Reported measurements

Al2O3 (ceramic, dense, fine-grained, typical value, 1273 K) | experimental | thermal conductivity 7 W/(m K)
Cu (773 K) | experimental | thermal conductivity 372 W/(m K)
C (graphite, pyrolytic, along c, 100 K) | experimental | thermal conductivity 16.8 W/(m K)
PbO (298 K) | experimental | thermal conductivity 2.8 W/(m K)
Fe (473 K) | experimental | thermal conductivity 61.64 W/(m K)
NaCo2O4 (polycrystal, lattice part, approximate, different sample, 298 K) | experimental | thermal conductivity 4 W/(m K)
Ag (300 K) | experimental | thermal conductivity 429.5 W/(m K)
Se (metallic, 293 K) | experimental | thermal conductivity 2.5 W/(m K)
Pb (Fm-3m, fcc) | experimental | thermal conductivity 34.8 W/(m K)
SiC (ceramic, hot-pressed, 773 K) | experimental | thermal conductivity 80 W/(m K)
AgI (smoothed by polynomial fit in temperature, 298 K) | experimental | thermal conductivity 0.402 W/(m K)
Ti (P63/mmc, polycrystal, hcp (α), 100 K) | experimental | thermal conductivity 30 W/(m K)